Values from experiment

Experiment gives EuCd2 (for Eu) an effective paramagnetic moment of 8 μB.
Experiment gives (Ti0.99V0.01)2O3 (per V atom, fitted above 2 K, for V) an effective paramagnetic moment of 3.3 μB.
Experiments find that K2MnO4 (for Mn, 90 K) has an effective paramagnetic moment of 1.7 μB.
Experiments find that Cs2CoF6 (for Co, 298 K) has an effective paramagnetic moment of 3 μB.
Experiment gives BaMnF4 (for Mn) an effective paramagnetic moment of 5.7 μB.
Experiments find that Gd2BrC (for Gd) has an effective paramagnetic moment of 7.9 μB.
Experiment gives KCrF3 (tetragonal distorted perovskite, Curie law above 90 K, for Cr) an effective paramagnetic moment of 4.9 μB.
Experiment gives Pr0.4Nd0.6Al2 (average over both rare earths) an effective paramagnetic moment of 3.5 μB.
Experiment gives K2RuCl5(H2O) (for Ru, 291 K) an effective paramagnetic moment of 2.2 μB.
Experiment gives GdAu3 (Pmmn, polycrystal, TiCu3 type, Curie-Weiss fit 200-300 K, for Gd, 200 to 300 K) an effective paramagnetic moment of 7.6 μB.
Experiment gives Li2IrO3 (β, for Ir) an effective paramagnetic moment of 1.6 μB.
Experiments find that YBa2Cu3O7 (approximate, above Tc, same for oxygen deficiency 0 to 0.6, for Cu) has an effective paramagnetic moment of 0.3 μB.
Experiments find that EuB6 (for Eu) has an effective paramagnetic moment of 7.8 μB.
Experiments find that LuVO3 (distorted perovskite, annealed sample, for V) has an effective paramagnetic moment of 2.8 μB.
Experiments find that GdCu (Pm-3m, CsCl type, for Gd) has an effective paramagnetic moment of 8.5 μB.
Experiment gives USb2 (for U) an effective paramagnetic moment of 3 μB.
Experiment gives RuSr2Y1.5Ce0.5Cu2O10 (Ru-1222, for Ru) an effective paramagnetic moment of 2 μB.
Experiment gives ErNiGe (Pnma, TiNiSi type, for Er) an effective paramagnetic moment of 9.2 μB.
Experiment gives CeCd3 (Fm-3m, BiLi3 type, for Ce) an effective paramagnetic moment of 2.4 μB.
Experiment gives Ce (for Ce) an effective paramagnetic moment of 2.5 μB.
Experiments find that K2VF6 (room temperature value, for V, 298 K) has an effective paramagnetic moment of 2 μB.
Experiments find that TmAgSe2 (polycrystal, ErAgSe2 type, Curie-Weiss fit 40-300 K, for Tm) has an effective paramagnetic moment of 7.5 μB.
Experiments find that V2O3 (metallic state, below 400 K, Curie-Weiss fit with constant term, for V, along c) has an effective paramagnetic moment of 2.3 μB.
Experiments find that EuOs4As12 (Im-3, filled skutterudite, for Eu) has an effective paramagnetic moment of 7.3 μB.